Laboratory data

By experiment, one obtains for Ge (Γ1 to spin-orbit-averaged valence band top, 300 K) a valence band width of 12.6 eV.
By experiment, one obtains for CsI (full width at half maximum) a valence band width of 2.3 eV.
Measurements on ZnSe (F-43m, zincblende, valence band maximum to lowest valence band bottom at zone centre) yield a valence band width of 15.2 eV.
By experiment, one obtains for Fe (Im-3m, bcc, spin-averaged Gamma1 band bottom below Fermi energy) a valence band width of 8.15 eV.
By experiment, one obtains for Na (occupied conduction band, bottom to Fermi level) a valence band width of 2.5 eV.
Measurements on Na (occupied bandwidth (Fermi energy)) yield a valence band width of 2.5 eV.
Measurements on Ge (Γ1 below valence band top) yield a valence band width of 12.6 eV.
Measurements on GaSb yield a valence band width of 11.6 eV.